{"formula": "Ag (for Ag)", "source": "lab-measured", "activation energy of diffusion [kcal/mol]": 46}
{"formula": "Fe0.99999Bi0.00001 (for Fe, 1023 to 1163 K)", "source": "lab-measured", "activation energy of diffusion [kcal/mol]": 62}